| compound | work function [eV], experimental |
|---|---|
| Al (873 K) | 4.6 |
| W ((112) face) | 4.9 |
| Si (intrinsic) | 4.8 |
| Pd | 5.2 |